Laboratory data

CuCl (at 3390 nm) by measurement -> refractive index 1.91
Al(OH)3 (at 589 nm, middle principal value) by measurement -> refractive index 1.566
LiH2PO3 (at 1060 nm, middle principal value) by measurement -> refractive index 1.56
Si (at 3000 nm, 293 K) by measurement -> refractive index 3.43
ZrSiO4 (at 589 nm, zircon, natural, Miask, in the basal plane) by measurement -> refractive index 1.9313
Ca5(PO4)3F (P63/m, apatite, along c) by measurement -> refractive index 1.631
SbF3 (at 589 nm, middle principal value) by measurement -> refractive index 1.62
Ca3Be2Si3O10(OH)2 (P42/n, at 589 nm, aminoffite, in the basal plane) by measurement -> refractive index 1.647
As2S5 (amorphous, at 633 nm) by measurement -> refractive index 2.2
BaSi2O5 (at 589 nm, β-sanbornite, greatest principal value) by measurement -> refractive index 1.624
GaAs (film, crystallized by annealing to 360 °C) by measurement -> refractive index 3.37
BaF2 (film, near-infrared) by measurement -> refractive index 1.385
As40S30Se30 (amorphous, at 1550 nm) by measurement -> refractive index 2.62
Na10Fe2Si8O24 (at 589 nm, along c) by measurement -> refractive index 1.625
Pb3(PO4)2 (at 589 nm, in the basal plane) by measurement -> refractive index 1.9702
KH2PO4 (at 500 nm, in the basal plane) by measurement -> refractive index 1.51
MgO (at 9000 nm, Irtran 5 material) by measurement -> refractive index 1.406
ZnS (average over directions) by measurement -> refractive index 2.4
Al2O3 (sapphire, infrared ATR crystal) by measurement -> refractive index 1.61
Al(OH)3 (P21/c, at 589 nm, gibbsite, greatest principal value) by measurement -> refractive index 1.59
NH4Sm(SO4)2(H2O)4 (n_x of biaxial crystal, least principal value) by measurement -> refractive index 1.531
K2Co(SO4)2(H2O)6 (at 535 nm, monoclinic, greatest principal value) by measurement -> refractive index 1.5028
NaAlSi3O8 (at 589 nm, albite, least principal value) by measurement -> refractive index 1.5287
Cr (at 443 nm) by measurement -> refractive index 1.8